Values from experiment

compound, source, resistivity [μΩ cm]
Cu (200 K), measured, 1.1
"Al (bulk metal, 273 K)", measured, 2.5